Values from experiment

When ZrSiO4 (I41/amd, zircon) is measured, the density is 4.65 g/cm³. When ZnO (P63mc, zincite, from cell volume) is measured, the density is 5.712 g/cm³. Researchers measured Pt (true density) and found that its density is 21.45 g/cm³. Researchers measured B4C (ceramic, true specific gravity) and found that its density is 2.52 g/cm³. When LaCl3 is measured, the density is 3.86 g/cm³. When (ZrO2)0.835(Y2O3)0.165 (Fm-3m, fluorite, X-ray density, 298 K) is measured, the density is 5.81 g/cm³. When NiS is measured, the density is 5.45 g/cm³. When PrSi2 is measured, the density is 5.564 g/cm³. Researchers measured Cs2LiYCl6 (Ce-doped) and found that its density is 3.31 g/cm³. Researchers measured HgS (P3121, cinnabar, calculated from X-ray cell) and found that its density is 8.2 g/cm³. When Ti0.73V0.27 (bcc) is measured, the density is 4.9 g/cm³. When Be2SiO4 (phenakite, specific gravity) is measured, the density is 2.96 g/cm³.